Experimental results

Researchers measured Au (in tension) and found that its Young's modulus is 78 GPa.
When Pt (Fm-3m, fcc, 293 K) is measured, the Young's modulus is 173 GPa.
When HfC (293 K) is measured, the Young's modulus is 400 GPa.
Researchers measured CuInSe2 and found that its Young's modulus is 69 GPa.
When MoS2 (monolayer, exfoliated single layer, approximate) is measured, the Young's modulus is 270 GPa.
When Nd is measured, the Young's modulus is 42 GPa.
When Al2O3 (sapphire) is measured, the Young's modulus is 490 GPa.
When Zn (minimum over crystal directions, 298 K) is measured, the Young's modulus is 35 GPa.